Values from experiment

Experiments find that Al (for Fe, 723 to 924 K) has a diffusion prefactor D0 of 7700 cm²/s.
Experiments find that Ni (chemical diffusion, 0-1.5 at% W, for W, 1423 to 1563 K) has a diffusion prefactor D0 of 11.1 cm²/s.
Experiment gives AgI (for Cu, 453 to 703 K) a diffusion prefactor D0 of 0.00016 cm²/s.
Experiments find that Mg2SiO4 (buffer not determined, for Mg, 1217 to 1676 K) has a diffusion prefactor D0 of 1.35 cm²/s.
Experiments find that ZnCr2O4 (Fd-3m, spinel, for Cr) has a diffusion prefactor D0 of 8.5 cm²/s.
Experiment gives Al (interdiffusion, 0-4.49 at.% Zn, for Zn, 383 to 433 K) a diffusion prefactor D0 of 0.27 cm²/s.
Experiments find that Ag (Fm-3m, fcc, for Au) has a diffusion prefactor D0 of 0.26 cm²/s.
Experiments find that Si (amorphous, film, undoped a-Si:H, 7.6 at.% H, for H) has a diffusion prefactor D0 of 0.011 cm²/s.
Experiment gives Fe (Fm-3m, austenite (fcc), for Ti) a diffusion prefactor D0 of 0.15 cm²/s.
Experiment gives Al (interdiffusion, 0-0.5 at.% Si, for Si, 753 to 893 K) a diffusion prefactor D0 of 2.02 cm²/s.
Experiments find that K0.94Na0.06AlSi3O8 (C2/m, orthoclase, self-diffusion, cylindrical model, for K, 873 to 1073 K) has a diffusion prefactor D0 of 16.1 cm²/s.
Experiments find that SiO2 (quartz, for Li, along c, 573 to 773 K) has a diffusion prefactor D0 of 0.0069 cm²/s.
Experiments find that Fe (Fm-3m, γ, fcc, for Mn) has a diffusion prefactor D0 of 0.16 cm²/s.
Experiments find that Au0.64Ni0.36 (63Ni tracer, for Ni, 1146 to 1193 K) has a diffusion prefactor D0 of 1.1 cm²/s.
Experiment gives Pb (polycrystal, for Ag, 473 to 583 K) a diffusion prefactor D0 of 0.064 cm²/s.
Experiments find that Hf (α, for Hf, in the basal plane, 1493 to 1883 K) has a diffusion prefactor D0 of 0.28 cm²/s.
Experiment gives Fe (Im-3m, α, δ, for P, 1123 to 1731 K) a diffusion prefactor D0 of 2.9 cm²/s.
Experiment gives In (for Tl, 323 to 428 K) a diffusion prefactor D0 of 0.049 cm²/s.
Experiment gives U0.9Ti0.1 (chemical interdiffusion, for Ti, 1223 to 1348 K) a diffusion prefactor D0 of 0.011 cm²/s.
Experiment gives NiO (for Ni) a diffusion prefactor D0 of 0.00044 cm²/s.
Experiments find that InSb (self-diffusion, for Sb) has a diffusion prefactor D0 of 3.1e+13 cm²/s.
Experiments find that Ti (polycrystal, β, higher-energy term of two listed, for Fe, 1173 to 1873 K) has a diffusion prefactor D0 of 2.7 cm²/s.
Experiments find that Au (self-diffusion, 198Au tracer, for Au, 1073 to 1293 K) has a diffusion prefactor D0 of 0.158 cm²/s.
Experiments find that Fe (polycrystal, for Co, 1233 to 1493 K) has a diffusion prefactor D0 of 0.029 cm²/s.